NH4H2AsO4 (KH2PO4 type, clamped (constant strain), along c) by measurement -> static permittivity 13
Ba2NaNb5O15 (orthorhombic, unclamped, along c) by measurement -> static permittivity 51
Ba3ZnNb2O9 (ceramic, microwave frequency, sintered at 1350 C) by measurement -> static permittivity 39.5
SrTiO3 (film, approximate, 50 nm ALD film crystallized at 550-600 C) by measurement -> static permittivity 85
SiO2 (quartz, at 10 kHz, 298 K) by measurement -> static permittivity 4.5
Ba3V4O13 (ceramic, monoclinic, microwave frequency) by measurement -> static permittivity 9.6
PbZr0.8Ti0.2O3 (film, at 1 kHz, random orientation) by measurement -> static permittivity 481
Ba0.4Sr0.6TiO3 (film, at 1 MHz, as-deposited on LaAlO3, 300 K) by measurement -> static permittivity 2960
AlN (film, constant strain, sputtered, along c) by measurement -> static permittivity 10.5
Li2SO4(H2O)1 (epsilon22 component, along b, 298 K) by measurement -> static permittivity 10.3
ZrSiO4 (zircon, in the basal plane) by measurement -> static permittivity 11.25
Ba0.8Na0.4Nb2O6 (unclamped, along a) by measurement -> static permittivity 245
PbMg0.0833Nb0.1667Zr0.3525Ti0.3975O3 (ceramic, poled ceramic) by measurement -> static permittivity 4731
BN (amorphous, film, at 100 kHz, 3 nm thick film) by measurement -> static permittivity 1.78
Ba3.9Sm9.4Ti18O54 (ceramic, at microwave frequency, conventionally sintered) by measurement -> static permittivity 72
CaMg(CO3)2 (dolomite, at 100 MHz, along c, 298 K) by measurement -> static permittivity 6.8
PbTiO3 (film, epitaxial sputtered film on c-sapphire, 298 K) by measurement -> static permittivity 60
Sc2O3 (film) by measurement -> static permittivity 14
C (Fd-3m, diamond, microwave or radio frequency) by measurement -> static permittivity 5.7
BeO (ceramic, at 1 MHz, 99.5% BeO, Japanese grade, 298 K) by measurement -> static permittivity 7.1
Si3N4 (ceramic, approximate) by measurement -> static permittivity 8.1
MgTa1.5Nb0.5O6 (ceramic, at microwave frequencies) by measurement -> static permittivity 27.9
CuCl (cubic (-43m), high-frequency operation) by measurement -> static permittivity 8.3
CaCO3 (calcite, at 75 cm wavelength, in the basal plane) by measurement -> static permittivity 8.5